{"formula": "CaAl2Si4O12(H2O)4 (laumontite)", "source": "experimental", "monoclinic angle β [°]": 112}
{"formula": "K2Mo3O10", "source": "experimental", "monoclinic angle β [°]": 99}